Laboratory data

As measured, LaFeO3 (Pnma, powder, orthorhombic perovskite, Pbnm, Fe-O2 bond, for Fe-O) is found to have a bond length of 2 Å.
YbAgPb (hP9-YbAgPb type, for Ag-Pb) was studied experimentally, and its bond length equals 2.8 Å.